formula & method & unit cell \\
\hline
Na7Pa6F31 (R-3, Na7Zr6F31 type, rhombohedral, hexagonal axes, along a) & experiment & a = 14.81 Å \\
Na0.46WO3 & experiment & a = 3.825 Å \\